Experimental results

CaF2 (Fm-3m, fluorite) by measurement -> Vickers hardness 190 kgf/mm²
Al2SiO4F2 (topaz, microhardness) by measurement -> Vickers hardness 1500 kgf/mm²
Ca5(PO4)3F (apatite, microhardness) by measurement -> Vickers hardness 600 kgf/mm²
ZrRh3 (74.85 at% Rh, annealed 7 h at 1000 C, 1043 K) by measurement -> Vickers hardness 150 kgf/mm²
Ti60V25Si15 (amorphous, melt-quenched ribbon, 100 g load) by measurement -> Vickers hardness 645 kgf/mm²
Cu (annealed) by measurement -> Vickers hardness 50 kgf/mm²
SiC by measurement -> Vickers hardness 2900 kgf/mm²
Mg5Th (second-phase crystals in Mg alloy, 423 K) by measurement -> Vickers hardness 258 kgf/mm²
BN (F-43m, ceramic, cubic, HV1, mean value) by measurement -> Vickers hardness 4000 kgf/mm²
TaC (HV 1 (1 kgf load)) by measurement -> Vickers hardness 1800 kgf/mm²
Pu2C3 (I-43d, Pu2C3 type) by measurement -> Vickers hardness 805 kgf/mm²
Mg17Al12 (293 K) by measurement -> Vickers hardness 175 kgf/mm²
Pt0.872Ga0.128 (5 wt% Ga, solution-treated) by measurement -> Vickers hardness 175 kgf/mm²
Ir0.3Pt0.7 (annealed, nominal composition) by measurement -> Vickers hardness 285 kgf/mm²
Al85Ce5Ni10 (amorphous) by measurement -> Vickers hardness 320 kgf/mm²
Rh (fcc, electrodeposited) by measurement -> Vickers hardness 800 kgf/mm²